{"formula": "MoSi2 (theoretical full density)", "source": "lab-measured", "density [g/cm³]": 6.3}